Laboratory data

Experiments find that AgCl (Fm-3m, NaCl type, indirect, 0 K) has a band gap of 3.25 eV.
Experiment gives GaAs a band gap of 1.44 eV.
Experiment gives AgGaSnSe4 (tetragonal) a band gap of 1.7 eV.
Experiments find that InSe (γ (InSe-I), 298 K) has a band gap of 1.27 eV.
Experiment gives Si (diamond) a band gap of 1.11 eV.
Experiments find that GaAs0.59P0.41 (film, direct, n~1e17 cm-3, optical, 77 K) has a band gap of 2.02 eV.
Experiments find that GeAs2 (Pbam, orthorhombic GeAs2 type) has a band gap of 1.06 eV.
Experiments find that GaN (P63mc, wurtzite) has a band gap of 3.47 eV.
Experiment gives CoAs3 (Im-3, polycrystal, skutterudite, hot-pressed, thermal gap from resistivity, resistivity) a band gap of 0.18 eV.
Experiment gives InP (p-type electrode) a band gap of 1.3 eV.
Experiment gives ZnO (P63mc, wurtzite, 2 K) a band gap of 3.42 eV.
Experiments find that SiC (4H, indirect, exciton gap (exciton binding energy not added), 4.2 K) has a band gap of 3.26 eV.
Experiments find that NaNbO3 (perovskite) has a band gap of 3.3 eV.
Experiments find that FeP4 (P21/c, monoclinic, thermal gap, twice the resistivity activation energy, resistivity vs temperature, 300 K) has a band gap of 0.32 eV.
Experiments find that Si (Fd-3m, diamond, indirect, 0 K) has a band gap of 1.15 eV.
Experiment gives SrMg3SiN4 (Na[Li3SiO4] type) a band gap of 3.9 eV.
Experiments find that SnS (orthorhombic, indirect, optical absorption, 77 K) has a band gap of 1.11 eV.
Experiments find that GaP (F-43m, sphalerite, 298 K) has a band gap of 2.35 eV.
Experiment gives Si (type II clathrate, direct) a band gap of 1.9 eV.
Experiments find that S (Fddd, α, 300 K) has a band gap of 2.6 eV.
Experiment gives CuInS2 (film, solar cell absorber layer) a band gap of 1.4 eV.
Experiments find that TiO2 (P42/mnm, rutile) has a band gap of 3.0 eV.
Experiments find that La2S3 has a band gap of 2.77 eV.
Experiment gives ZnO (film, epitaxial film, 300 K) a band gap of 3.3 eV.